Experimental results

| composition | refractive index, experimental |
|---|---|
| CuO (extrapolated to infinite wavelength) | 2.54 |
| CaZrSi3O9(H2O)2 (at 589 nm, calcium catapleiite, along c) | 1.639 |
| LiB3O5 (Pna21, at 435.8 nm, least principal value) | 1.5859 |
| Kr (at 589 nm, solid, 67 K) | 1.367 |
| TiO2 (film, at 589 nm, plasma ion-assisted evaporated film) | 2.33 |
| TiO2 (amorphous, film, at 500 nm, approximate, DC magnetron sputtered) | 2.5 |
| ZnGeP2 (along c) | 3.15 |
| (NH4)2Co(SO4)2(H2O)6 (at 589 nm, middle principal value) | 1.4953 |
| Al(OH)3 (at 589 nm, gibbsite, middle principal value) | 1.568 |
| Sr0.61Ba0.39Nb2O6 (film, at 400 nm, 298 K) | 2.35 |
| Na3AlF6 (at 5000 nm) | 1.35 |
| CaMgSi2O6 (at 589 nm, diopside, single listed index) | 1.67 |
| MnSO4(H2O)4 (at 589 nm, monoclinic, least principal value) | 1.508 |
| KSn2Li3Si12O30 (P6/mcc, at 589 nm, brannockite, along c) | 1.566 |
| MgCa(SiO3)2 (at 589 nm, least principal value) | 1.6726 |
| Cs2Co(SO4)2(H2O)6 (at 656 nm, greatest principal value) | 1.5106 |
| Si (infrared ATR crystal) | 3.4 |
| ThO2 (amorphous, film, at 550 nm, substrate at 250 C) | 1.86 |
| Fe3Al2Si3O12 (almandine) | 1.8 |
| AsS (P21/c, realgar, greatest principal value) | 2.61 |
| KMgCl3(H2O)6 (at 589 nm, carnallite, least principal value) | 1.465 |
| Si (at 206.6 nm) | 1.05 |
| BaAl2Si3O10(H2O)4 (P-421m, at 589 nm, edingtonite, tetragonal, natural mineral, Ice River, minor K, Na, middle principal value) | 1.542 |
| Mn4Al2(CO3)(OH)12(H2O)3 (at 589 nm, charmarite-3T, in the basal plane) | 1.587 |